Experimental results

compound, source, heat capacity [cal/(mol K)]
"C (diamond, 298 K)", measured, 1.53
MgMoO4 (298 K), measured, 26.57
CdSb (298 K), measured, 12.023
B (298 K), measured, 2.7
SiS2 (298 K), measured, 18.52
NaH2PO4 (298.15 K), measured, 27.93
NaI (273 to 293 K), measured, 12.33
"Tl (α, 298 K)", measured, 6.289
"PbB2O4 (constant value given for the temperature range, 288 to 371 K)", measured, 26.5
"Al2SiO5 (kyanite, 300 K)", measured, 29.1
TiS (298 K), measured, 11.495
UN (298 K), measured, 11.31
"Gd (P63/mmc, hcp, 293 K)", measured, 8.72
"GeO2 (hexagonal, 298 K)", measured, 12.412
AuCu3 (298.15 K), measured, 24
Pb2P2O7 (284 to 371 K), measured, 48.3
"LiI(H2O)3 (mean over temperature range, 277 to 347 K)", measured, 43.2
"B2O3 (crystalline, 298 K)", measured, 14.88
Mg2P2O7 (298 K), measured, 42.53
Na (298 K), measured, 7.06
CaAl2SiO6 (298 K), measured, 39.59
"CaSO4(H2O)0.5 (β, micro form, 298 K)", measured, 29.69
CsCl (273 to 293 K), measured, 12.58
CaO (293 K), measured, 10.3